Values from experiment

formula	birefringence (lab-measured)
NaAlSi3O8 (at 589 nm, albite)	0.009